Experimental results

Bi (rhombohedral) | lab-measured | resistivity 111 μΩ cm
Li (80 K) | lab-measured | resistivity 1 μΩ cm